Reported measurements

- (XeF6)2(GeF4): melting point (experimental) 98 °C
- ZrN (fcc): melting point (experimental) 2982 °C
- Na3SbS4(H2O)9 (cubic): melting point (experimental) 87 °C
- Na5Sm9F32 (cubic, incongruent): melting point (experimental) 1060 °C